Experimental results

Ho (P63/mmc, hcp, conical ferromagnetic to helimagnetic transition) | measured | Curie temperature 20 K
LaMg0.7Ni0.3FeO4 (Pnma, powder, CaFe2O4 type) | measured | Curie temperature 666 K
Gd2Fe14B | measured | Curie temperature 670 K
CePdSb (hexagonal, approximate) | measured | Curie temperature 17 K
LaMnSi2 (TbFeSi2 type, Mn sublattice ordering) | measured | Curie temperature 386 K
La0.67Sr0.33MnO3 (film, oxygen stoichiometric) | measured | Curie temperature 352 K
Ni50.5Mn30.4Ga19.1 | measured | Curie temperature 373 K
Cu2MnAl (Fm-3m, Cu2AlMn type (L21)) | measured | Curie temperature 630 K
Ho (hexagonal, transition from antiferromagnetic phase on cooling) | measured | Curie temperature 19.4 K
USTe (Pnma, PbCl2 type) | measured | Curie temperature 87 K
La0.67Sr0.33MnO3 (film, epitaxial on (001) LSAT or (110) NdGaO3, 0.25% strain) | measured | Curie temperature 340 K
Gd (hexagonal) | measured | Curie temperature 293 K
Co2CrGa | measured | Curie temperature 488 K
La0.75Ca0.25MnO3 (approximate) | measured | Curie temperature 225 K
Y3In0.5Fe4.5O12 | measured | Curie temperature 475 K
Zr0.85Nb0.15Fe2 | measured | Curie temperature 490 K
Y2CrSbO7 | measured | Curie temperature 15 K
Ba0.3La0.7CoO3 | measured | Curie temperature 203 K
SrFe12O19 | measured | Curie temperature 750 K
YCo10V2 (I4/mmm, ThMn12 type) | measured | Curie temperature 458 K
Fe4(Fe(CN)6)3(H2O)15 (Prussian blue, face-centred cubic) | measured | Curie temperature 5.6 K
La0.67Ba0.22Sr0.11MnO3 | measured | Curie temperature 344 K
UPS (P4/nmm, PbFCl type) | measured | Curie temperature 120 K
Co2NbSn | measured | Curie temperature 119 K
UNi2 (polycrystal, Laves phase) | measured | Curie temperature 27 K
CoS2 | measured | Curie temperature 121 K
Ca2CrMoO6 | measured | Curie temperature 148 K
Y2Fe17 (hexagonal) | measured | Curie temperature 310 K
NdRu2Si2 (antiferromagnetic above, up to 26 K) | measured | Curie temperature 10 K
CeFe(As0.5P0.5)O0.95F0.05 (Ce 4f moments, approximate) | measured | Curie temperature 5 K
Ni3B7O13I (boracite type, approximate) | measured | Curie temperature 60 K
Gd0.73Dy0.27 | measured | Curie temperature 265 K